As measured, As2S3 (amorphous, film, at 473 nm, 298 K) is found to have a refractive index of 3.

LiClO4(H2O)3 (at 589 nm, hexagonal, in the basal plane, 298 K) was studied experimentally, and its refractive index equals 1.5.

LiIO3 (at 750 nm, hexagonal, along c) was studied experimentally, and its refractive index equals 1.7.

Al2BeO4 (Pnma, at 589 nm, chrysoberyl, least principal value) was studied experimentally, and its refractive index equals 1.7.

As measured, AlO(OH) (at 589 nm, boehmite, greatest principal value) is found to have a refractive index of 1.7.

TiO2 (film, at 546.1 nm) was studied experimentally, and its refractive index equals 2.6.

As measured, SrClF (at 589 nm, tetragonal, along c) is found to have a refractive index of 1.6.

As measured, ZrSiO4 (I41/amd, at 589 nm, zircon, along c) is found to have a refractive index of 2.

As measured, NaMnF3 (Pnma, at 589 nm, distorted perovskite) is found to have a refractive index of 1.4.

As measured, SiO2 (amorphous, infrared) is found to have a refractive index of 1.5.

As measured, Pb5(AsO4)3Cl (P63/m, at 589 nm, mimetite, along c) is found to have a refractive index of 2.1.

Al4C3 (at 700 nm, approximate value, along c) was studied experimentally, and its refractive index equals 2.8.